Experimental results

Researchers measured Co2ZrAl (Fm-3m, L2_1) and found that its saturation moment per atom is 0.15 μB.
Researchers measured Y2Co14B (4.2 K) and found that its saturation moment per atom is 1.1 μB.